Values from experiment

composition & method & superconducting temperature [K] \\
\hline
Ir0.33V2.67 (Pm-3n, A15) & experiment & 1.39 \\
LuNi2B2C & experiment & 16.75 \\